Laboratory data

According to lab measurements, Cu2CoGeS4 (tetragonal, from X-ray lattice parameters) has a density of 4.36 g/cm³.
According to lab measurements, Ti3AlC2 has a density of 4.2 g/cm³.
According to lab measurements, Ce has a density of 6.6 g/cm³.
In the laboratory, ZnO (P63mc, zincite) shows a density of 5.737 g/cm³.
In the laboratory, Cu2Pb7(SO4)4(SiO4)2(OH)2 (wherryite) shows a density of 6.45 g/cm³.
In the laboratory, Cu2GeS3 (tetragonal, X-ray density) shows a density of 4.43 g/cm³.
In the laboratory, Ca3Al2O6 (cubic, theoretical density) shows a density of 3 g/cm³.
According to lab measurements, S (α) has a density of 2.1 g/cm³.
According to lab measurements, Cu9S5 (digenite) has a density of 5.55 g/cm³.
According to lab measurements, SrBe2(PO4)2 (P21/c, strontiohurlbutite, calculated from X-ray cell) has a density of 3.244 g/cm³.
In the laboratory, TaSi2 shows a density of 9.08 g/cm³.
In the laboratory, Pr2Fe17 (R-3m, Th2Zn17 type, X-ray density) shows a density of 7.711 g/cm³.